Laboratory data

W (at normal volume (V/V0 = 1)) by measurement -> Grüneisen parameter 1.55
Cu (lattice part, limit T near 0 K, as -dlnTheta0/dlnV) by measurement -> Grüneisen parameter 1.69
Cd by measurement -> Grüneisen parameter 2.23
CaO (1200 K) by measurement -> Grüneisen parameter 1.35
MgO (periclase) by measurement -> Grüneisen parameter 1.32
InSb (298 K) by measurement -> Grüneisen parameter 0.5
In by measurement -> Grüneisen parameter 2.24
Tl (heat capacity taken from Debye model, 298 K) by measurement -> Grüneisen parameter 2.36
KBr (Fm-3m, NaCl structure, high-temperature limit) by measurement -> Grüneisen parameter 1.49
Ca3Al2(SiO4)3 (Ia-3d, grossular garnet, 600 K) by measurement -> Grüneisen parameter 1.2
SiO2 (P42/mnm, polycrystal, stishovite, 298 K) by measurement -> Grüneisen parameter 1.57
Y2O3 (bcc, high-temperature limit) by measurement -> Grüneisen parameter 1.09
In (heat capacity taken from Debye model, 298 K) by measurement -> Grüneisen parameter 2.75
U by measurement -> Grüneisen parameter 2.1
RbCl (Fm-3m, NaCl structure, thermodynamic, 298 K) by measurement -> Grüneisen parameter 1.57
Al2O3 (1800 K) by measurement -> Grüneisen parameter 1.43
AgBr by measurement -> Grüneisen parameter 2.28
Au by measurement -> Grüneisen parameter 3.1
InSb (high-temperature value) by measurement -> Grüneisen parameter 0.56
Fe (from measured expansion, compressibility, heat capacity, 298 K) by measurement -> Grüneisen parameter 1.6
P (white, 293 K) by measurement -> Grüneisen parameter 1.28
TlBr by measurement -> Grüneisen parameter 2.76
Ge (at normal volume (V/V0 = 1)) by measurement -> Grüneisen parameter 0.72
MgO (100 K) by measurement -> Grüneisen parameter 1.59
Co (hexagonal) by measurement -> Grüneisen parameter 2.37
CdI2 (P-3m1, CdI2 type, using Hill average bulk modulus) by measurement -> Grüneisen parameter 1.664
KCl (Fm-3m, rock salt, 298 K) by measurement -> Grüneisen parameter 1.406
Zr (at normal volume (V/V0 = 1)) by measurement -> Grüneisen parameter 0.77
KCoF3 (Pm-3m, perovskite, 298 K) by measurement -> Grüneisen parameter 1.587
KI by measurement -> Grüneisen parameter 1.49
Pt (close-packed) by measurement -> Grüneisen parameter 2.7
Pd (Fm-3m, fcc) by measurement -> Grüneisen parameter 2.18